Energy gap
- CsCdAuS2: 3.06 eV
- Cs2Te: 3.3 eV